Measured properties

compound	density (experimental) [g/cm³]
Sr0.995La0.005F2.005 (Fm-3m, fluorite, directly measured, not X-ray density)	4.3
Ni3Al	7.5
Al(OH)3 (P-1, nordstrandite, measured specific gravity)	2.4
PbF2 (Fm-3m, CaF2 type)	7.7
ThTe (Pm-3m, CsCl type)	11
Ge2Sb2Te5 (fcc)	6.2
Ru (573 K)	12
MgBO2(OH) (ascharite)	2.6
V2AsC (211 MAX phase, theoretical density from lattice parameters)	6.6
TiAl (γ)	3.8
S (fused)	2
Hg16Ni6(CO3)12(OH)12(H3O)8(H2O)3 (P63, szymanskiite, calculated from unit cell)	4.9
U2N3 (cubic, 298 K)	11
CdGa2S4 (I-4, defect chalcopyrite, 298 K)	4
FeS (P-62c, troilite)	4.8
(NH4)Fe(SO4)2(H2O)12 (Pa-3, lonecreekite)	1.7
Al2O3 (amorphous, film, as-deposited by electron-beam evaporation)	3.1
AlPO4 (hexagonal, 298 K)	2.6
NiFe2O4 (Fd-3m, inverse spinel)	5.3
Ca2SiB5O9(OH)5 (P21/c, howlite, X-ray density)	2.6
HIO3 (273 K)	4.6
Rb0.75Mn0.75Ti1.25O4 (Imm2)	4.1
Pb3(CO3)2(OH)2 (hydrocerussite)	6.8
K2SO4 (arcanite, listed as specific gravity)	2.7